| composition | defect level above the valence band [eV], lab-measured |
|---|---|
| Ge (double acceptor, second ionization, for Fe) | 0.47 |
| Si (acceptor, hole trap H1, for carbon-oxygen-hydrogen (COH) complex) | 0.38 |
| Cd0.5Hg0.5Se (Fe2+ level, approximate, Fe content up to 15%, for Fe) | 0.5 |
| Si (double donor (+/++), interstitial, for Ti) | 0.26 |
| Si (donor, for substitutional Cu-interstitial Cu pair) | 0.09 |
| Si (hole emission, for Mo) | 0.28 |
| GaSb (acceptor, for Zn) | 0.037 |
| GaAs (acceptor, for Ge complex) | 0.07 |